composition	activation energy of diffusion (experimental) [kJ/mol]
Cr0.378Ni0.622 (polycrystal, for Ni, 1223 to 1633 K)	205.2
Fe (Fm-3m, polycrystal, γ, for Nb, 1210 to 1604 K)	266.5
Al0.9557Mg0.0443 (polycrystal, for Zn, 688 to 848 K)	118.6
Ge (for Zn, 900 to 1200 K)	247
Zn (self-diffusion, for Zn)	92
Cu2O (self-diffusion, for Cu, 1173 to 1323 K)	100.5
Pr (polycrystal, α, for Au, 870 to 1015 K)	82.5
Fe (γ, for W)	261.5
Si (for Si)	496
Pu (Im-3m, ε, bcc, for Pu)	65.7
Cu (for Ga)	192.1
Ti (α, chemical diffusion, solid solution range, for Mo, 873 to 1073 K)	118.9